Q: What density has been measured for NaH2AsO4(H2O) (P21)?
A: 2.67 g/cm³.

Q: What density has been measured for Mg3V2O8 (orthorhombic, calculated from X-ray cell)?
A: 3.473 g/cm³.

Task: give the experimental result for NaAlSi2O6 (jadeite, specific gravity).
Answer: density 3.34 g/cm³

Task: give the experimental result for BiF5 (body-centred tetragonal, 298 K).
Answer: density 5.4 g/cm³